Ba0.85Ca0.15Zr0.1Ti0.9O3 (ceramic, doped with 0.04 wt% CeO2) by measurement -> piezoelectric coefficient d33 600 pC/N